{"formula": "LiYF4 (along c, 152 K)", "source": "measured", "thermal conductivity [W/(m K)]": 17}
{"formula": "TlTe (polycrystal, lattice part, hot-pressed, approximate)", "source": "measured", "thermal conductivity [W/(m K)]": 2.8}
{"formula": "Mg", "source": "measured", "thermal conductivity [W/(m K)]": 146}
{"formula": "S (orthorhombic)", "source": "measured", "thermal conductivity [W/(m K)]": 0.26}
{"formula": "TiB2 (300 K)", "source": "measured", "thermal conductivity [W/(m K)]": 115}
{"formula": "Zr (600 K)", "source": "measured", "thermal conductivity [W/(m K)]": 19}
{"formula": "Ca0.5Sr0.5Zr4P6O24 (ceramic, 1273 K)", "source": "measured", "thermal conductivity [W/(m K)]": 1}
{"formula": "Fe1.9Ir0.1V0.8Ti0.2Al (Heusler, total)", "source": "measured", "thermal conductivity [W/(m K)]": 7}
{"formula": "BN (ceramic, pressed ceramic, specific gravity 2.09-2.18, along parallel to pressing direction, 1173 K)", "source": "measured", "thermal conductivity [W/(m K)]": 13}
{"formula": "Cr (800 K)", "source": "measured", "thermal conductivity [W/(m K)]": 71}
{"formula": "W (400 K)", "source": "measured", "thermal conductivity [W/(m K)]": 160}
{"formula": "ZnSe (F-43m, 500 K)", "source": "measured", "thermal conductivity [W/(m K)]": 8}
{"formula": "Cd (along c, 83 K)", "source": "measured", "thermal conductivity [W/(m K)]": 92}
{"formula": "SiC (ceramic)", "source": "measured", "thermal conductivity [W/(m K)]": 56}
{"formula": "KAlSi3O8 (polycrystal, sanidine, 298 K)", "source": "measured", "thermal conductivity [W/(m K)]": 1.6}
{"formula": "CdSb (Te-doped, n-type, 298 K)", "source": "measured", "thermal conductivity [W/(m K)]": 2}
{"formula": "SiC (ceramic, sintered with Al2O3 additive, commercial beta-SiC powder, 1673 K)", "source": "measured", "thermal conductivity [W/(m K)]": 31}
{"formula": "Mg2Al4Si5O18 (ceramic, cordierite, commercial ceramic, density 2.40 g/cm3, zero porosity, 673 K)", "source": "measured", "thermal conductivity [W/(m K)]": 3}
{"formula": "Pb (373 K)", "source": "measured", "thermal conductivity [W/(m K)]": 34}
{"formula": "Nb (smoothed by polynomial fit, 200 K)", "source": "measured", "thermal conductivity [W/(m K)]": 52}
{"formula": "Lu (P63/mmc, hcp, 298 K)", "source": "measured", "thermal conductivity [W/(m K)]": 16}
{"formula": "MgO (298 K)", "source": "measured", "thermal conductivity [W/(m K)]": 60}
{"formula": "Cr3C2", "source": "measured", "thermal conductivity [W/(m K)]": 19}
{"formula": "Pb (fcc, 273 K)", "source": "measured", "thermal conductivity [W/(m K)]": 35}